Laboratory data

composition	shear modulus (measured) [GPa]
NiO (trigonal, Hill average from single-crystal constants, 300 K)	89.5
MnF2 (P42/mnm, rutile, Hill average from single-crystal elastic constants, 298 K)	30.8